Experimental results

[measured] NaCl (Fm-3m, NaCl structure, 300 K): bulk modulus = 23.7 GPa
[measured] CsI (from single-crystal elastic constants, 300 K): bulk modulus = 12.7 GPa
[measured] K (293 K): bulk modulus = 3.1 GPa
[measured] BeO (P63mc, wurtzite, isothermal, Hill average of single-crystal elastic constants, 298 K): bulk modulus = 247.56 GPa
[measured] NiMn2O4: bulk modulus = 206 GPa
[measured] NaCl (936 K): bulk modulus = 13.54 GPa
[measured] KCl (Fm-3m, NaCl type): bulk modulus = 18 GPa
[measured] N (I213, cubic gauche, Birch-Murnaghan fit over 42-134 GPa extrapolated to zero pressure, B' fixed at 4): bulk modulus = 298 GPa